Reported measurements

composition & method & bulk modulus [GPa] \\
\hline
Hg0.8Mn0.2Te (F-43m, zincblende) & experiment & 40.8 \\
MgO (Fm-3m, periclase, adiabatic, 298 K) & experiment & 160 \\
Be & experiment & 110 \\
Al (isothermal, pressure derivative fixed from ultrasonics) & experiment & 71.7 \\
Co (Rydberg-Vinet fit, updated ruby pressure scale, 300 K) & experiment & 194.85 \\
ZnFe2O4 (Fd-3m, powder, spinel, isothermal, 2nd-order Birch-Murnaghan fit, K'=4 fixed, 1100 K) & experiment & 140 \\
As4S3 (β, isothermal, 298 K) & experiment & 17 \\
Fe2SiO4 (fayalite, olivine, 296 K) & experiment & 124 \\